{"formula": "CdCe2Se4 (I-43d, Th3P4 type, congruent)", "source": "measured", "melting point [°C]": 1450}
{"formula": "Cr4B", "source": "measured", "melting point [°C]": 1650}